Q: What heat capacity has been measured for KAl(SO4)2 (298 K)?
A: 46.12 cal/(mol K).

Task: give the experimental result for Pt (mean between 0 and 100 C, 273 to 373 K).
Answer: heat capacity 6.21 cal/(mol K)

Task: give the experimental result for Mn3C (α, 293 K).
Answer: heat capacity 22.33 cal/(mol K)

Task: give the experimental result for Be (298 K).
Answer: heat capacity 3.928 cal/(mol K)